Reported measurements

In the laboratory, Al2O3 (ceramic, 99.9% pure, 298 K) shows a density of 4 g/cm³.
In the laboratory, MgAl2O4 (spinel, mean specific gravity of gem material) shows a density of 3.6 g/cm³.
In the laboratory, Y3Al5O12 (garnet, coloured synthetic gem, specific gravity) shows a density of 4.55 g/cm³.
In the laboratory, Cu7.82SiS5.82Br0.18 (cubic, calculated from X-ray cell) shows a density of 5.093 g/cm³.
According to lab measurements, Li3Bi (Fm-3m) has a density of 5.06 g/cm³.
According to lab measurements, Ba6Nb2O11 (given as specific gravity) has a density of 5.98 g/cm³.
According to lab measurements, Mg3Si2O5(OH)4 (chrysotile, natural asbestos fibre) has a density of 2.5 g/cm³.
According to lab measurements, Na8(AlSiO4)6Cl2 (sodalite, typical natural gem material) has a density of 2.25 g/cm³.
In the laboratory, AgCd2GaS4 (orthorhombic, X-ray density from lattice parameters) shows a density of 4.7557 g/cm³.
According to lab measurements, CaAl2(CO3)2(OH)4(H2O) (Pnma, kochsándorite, calculated from X-ray cell) has a density of 2.514 g/cm³.
In the laboratory, XeF4 (solid, 298 K) shows a density of 4.04 g/cm³.
In the laboratory, RuO2 (tetragonal, relative density) shows a density of 6.97 g/cm³.
According to lab measurements, CrCl3(H2O)6 (light green isomer, pentaaquachloro chloride monohydrate) has a density of 1.76 g/cm³.
In the laboratory, LaS2 (cubic, theoretical density) shows a density of 4.9 g/cm³.
According to lab measurements, Rh2S3 (298 K) has a density of 6.4 g/cm³.
According to lab measurements, RbHSeO4 (P1, III, triclinic, 298 K) has a density of 3.38 g/cm³.
In the laboratory, Be2SiO4 (R-3, phenacite, calculated from X-ray cell) shows a density of 2.96 g/cm³.
In the laboratory, ZnS (polycrystal, multispectral grade) shows a density of 4.09 g/cm³.
In the laboratory, SiC (continuous fibre) shows a density of 3.2 g/cm³.
In the laboratory, Al2SiO4F2 (topaz, colorless natural stone) shows a density of 3.56 g/cm³.
In the laboratory, Ni0.49Fe0.51 shows a density of 8.2 g/cm³.
In the laboratory, TiO2 (P42/mnm, rutile, pigment, from specific gravity) shows a density of 4.2 g/cm³.
According to lab measurements, MgCl2 (R-3m, chloromagnesite, 298 K) has a density of 2.333 g/cm³.
In the laboratory, NaCl shows a density of 2.15 g/cm³.